Experimental results

Mg (heat of sublimation at 298 K, 298 K) | experimental | cohesive energy 148 kJ/mol
Al (enthalpy of atomization at 25 C, 298 K) | experimental | cohesive energy 326 kJ/mol